Values from experiment

compound & method & density [g/cm³] \\
\hline
HCl(H2O)2 (solid) & experiment & 1.46 \\